Researchers measured Ce2C3 (298 K) and found that its formation enthalpy is -176.6 kJ/mol.

When NH4NO3 (ammonia-niter, 298 K) is measured, the formation enthalpy is -365.6 kJ/mol.

Researchers measured Ca3N2 and found that its formation enthalpy is -430 kJ/mol.

Researchers measured HgSO4 and found that its formation enthalpy is -708 kJ/mol.

When Sn (Fd-3m, grey, 298 K) is measured, the formation enthalpy is -2.1 kJ/mol.

Researchers measured N2H5Br (solid, 298 K) and found that its formation enthalpy is -155.6 kJ/mol.

When Co(IO3)2(H2O)2 (298.15 K) is measured, the formation enthalpy is -1109 kJ/mol.

When S4N4 (relative to amorphous sulphur and N2 gas) is measured, the formation enthalpy is 460 kJ/mol.

Researchers measured RbClO4 (298 K) and found that its formation enthalpy is -437.19 kJ/mol.

Researchers measured PdBr2 (298 K) and found that its formation enthalpy is -104.2 kJ/mol.

When DyI3 (298 K) is measured, the formation enthalpy is -607 kJ/mol.

When TaC0.802 (298 K) is measured, the formation enthalpy is -132 kJ/mol.

When NaAlSi2O6(H2O) (analcime, 298.15 K) is measured, the formation enthalpy is -3309.8 kJ/mol.

Researchers measured BiAsO4 (298.15 K) and found that its formation enthalpy is -795.21 kJ/mol.

Researchers measured Tl2O3 (298 K) and found that its formation enthalpy is -390 kJ/mol.

Researchers measured Mg2Pb (Fm-3m, antifluorite, 300 K) and found that its formation enthalpy is -52.72 kJ/mol.